Measured properties

NaClO3 (298 K) | measured | standard entropy 129.7 J/(mol K)
Pb2SnSb2S6 (orthorhombic, 298 K) | measured | standard entropy 442.2 J/(mol K)
AgI (hexagonal, 298 K) | measured | standard entropy 115 J/(mol K)
KMg3AlSi3O10(OH)2 (phlogopite, 298 K) | measured | standard entropy 325 J/(mol K)
SrNb2O6 (298.15 K) | measured | standard entropy 173.9 J/(mol K)
NaCl (halite, 298.15 K) | measured | standard entropy 72.1 J/(mol K)
MgWO4 (298 K) | measured | standard entropy 101 J/(mol K)
CaSiO3 (298 K) | measured | standard entropy 83.1 J/(mol K)
CsNO2 (cubic, 298 K) | measured | standard entropy 181.2 J/(mol K)
BeCl2 (298 K) | measured | standard entropy 75.81 J/(mol K)
AgCl (298 K) | measured | standard entropy 96.17 J/(mol K)
LiOH(H2O) (298.15 K) | measured | standard entropy 71.4 J/(mol K)